Bandgap
- C (diamond): 5.47 eV
- SiC (α): 3.0 eV
- CaF₂: 12.0 eV
- CaGaSi: 0 eV